BiSI is a semiconductor whose band gap is 1.63 eV.

The band gap of Bi2Pt is 0 eV, as it is metallic.